Experimental results

## RbBr (cubic)
Experimental results
melting point: 965 K